Experimental results

Task: give the experimental result for Al16Ni3Y (orthorhombic).
Answer: unit cell a = 4.08 Å, b = 16.04 Å, c = 27.29 Å

Q: What unit cell has been measured for Dy0.8Er0.2Al2?
A: a = 7.83 Å.

Task: give the experimental result for GaSe (δ, hexagonal).
Answer: unit cell a = 3.755 Å, c = 31.99 Å

Task: give the experimental result for Mg(UO2)2(AsO4)2(H2O)12 (nováčekite, tetragonal).
Answer: unit cell a = 7.16 Å, c = 20.19 Å

Task: give the experimental result for Ag (internal diffraction standard, 298 K).
Answer: unit cell a = 4.086 Å

Q: What unit cell has been measured for ZnSiP2 (I-42d, chalcopyrite)?
A: a = 5.398 Å.

Task: give the experimental result for Zn3N2 (cI80).
Answer: unit cell a = 9.76 Å

Q: What unit cell has been measured for Tb2O2Bi (I4/mmm, ThCr2Si2 type)?
A: a = 3.896 Å, c = 13.317 Å.

Task: give the experimental result for Gd3Sc2Al3O12 (Ia-3d, garnet, lightly Cr-doped, slightly off-stoichiometric, high end of variation along crystal).
Answer: unit cell a = 12.4 Å

Q: What unit cell has been measured for YBa2Cu2.85Fe0.15O6.92 (ceramic, 123, tetragonal)?
A: a = 3.87 Å, c = 11.696 Å.

Task: give the experimental result for LaBSiO5 (P31).
Answer: unit cell a = 6.874 Å, c = 6.717 Å

Q: What unit cell has been measured for CoCr2O4 (Fd-3m, spinel)?
A: a = 8.336 Å.

Q: What unit cell has been measured for Mg4Fe(OH)10Cl(H2O)3 (R-3m, iowaite)?
A: a = 3.118 Å, c = 24.113 Å.

Task: give the experimental result for BaSi2 (orthorhombic BaSi2 type).
Answer: unit cell a = 8.942 Å

Task: give the experimental result for La2GeS5 (monoclinic).
Answer: unit cell b = 7.641 Å

Q: What unit cell has been measured for AuSbYb (P63mc, GaGeLi type)?
A: a = 4.635 Å, c = 7.765 Å.

Task: give the experimental result for Cu0.5CeTe2 (orthorhombic).
Answer: unit cell a = 7.66 Å, b = 8.5 Å, c = 6.27 Å

Task: give the experimental result for Th2Au (I4/mcm, C16).
Answer: unit cell a = 7.462 Å, c = 5.989 Å

Task: give the experimental result for Cu3Zr2F14(H2O)16 (monoclinic).
Answer: unit cell a = 10.395 Å, b = 10.135 Å, c = 10.998 Å

Q: What unit cell has been measured for YNi5 (hexagonal)?
A: a = 4.883 Å, c = 3.967 Å.

Task: give the experimental result for K2ZnSn3Se8 (orthorhombic).
Answer: unit cell c = 18.384 Å

Q: What unit cell has been measured for (NH4)2Mg(SO4)2(H2O)6 (boussingaultite)?
A: a = 9.3 Å, b = 12.6 Å, c = 6.21 Å.

Task: give the experimental result for Pb3(SeO3)Cl4(H2O) (orlandiite).
Answer: unit cell a = 8.146 Å

Q: What unit cell has been measured for B (P42/nnm, tetragonal)?
A: a = 8.75 Å, c = 5.075 Å.